Gd6Ga3.33Se14 (hexagonal Ce6Al3.33S14 type) was studied experimentally, and its density equals 6.81 g/cm³.

As measured, TbSF (P4/nmm, tetragonal PbFCl type) is found to have a density of 7.04 g/cm³.

As measured, H8V6O16 (C2/m, doloresite, calculated from X-ray cell) is found to have a density of 3.44 g/cm³.

Ca2(SiO3(OH))F(H2O) (bultfonteinite, calculated from X-ray cell) was studied experimentally, and its density equals 2.74 g/cm³.

CsZnYbS3 (orthorhombic, X-ray density) was studied experimentally, and its density equals 4.924 g/cm³.

Li0.25Nd0.75Mg0.25Ti0.75O3 (Pnma, perovskite, theoretical density from crystal structure) was studied experimentally, and its density equals 5.61 g/cm³.

ICl3 (288 K) was studied experimentally, and its density equals 3.1107 g/cm³.

CaO (specific gravity) was studied experimentally, and its density equals 3.4 g/cm³.